Measured properties

formula & method & bulk plasmon energy [eV] \\
\hline
Ge (amorphous) & experiment & 15.9 \\
Te & experiment & 17.7 \\
LiF (loss peak interpreted as plasmon) & experiment & 25.3 \\
PbSe & experiment & 14.85 \\
SiO2 (α) & experiment & 22.4 \\
Fe (most intense loss band, displaced and broadened by interband transitions) & experiment & 21 \\
Sb (averaged over plasmon momenta, slightly above long-wavelength limit) & experiment & 16 \\
Al0.23Ga0.77N (film) & experiment & 19.3 \\
Al2O3 (α) & experiment & 26 \\
Ru (P63/mmc, hcp, volume plasmon from optical data, not electron energy loss) & experiment & 10.2 \\
Pb (averaged over plasmon momenta, slightly above long-wavelength limit) & experiment & 14 \\
SN (film, polymeric (SN)x, conduction-electron plasmon, epitaxial film, beam parallel to b) & experiment & 2.4 \\
NaCl (valence electrons) & experiment & 16 \\
NaBr (Fm-3m, NaCl structure) & experiment & 13.9 \\
B & experiment & 22.6 \\
As (crystalline) & experiment & 18.66 \\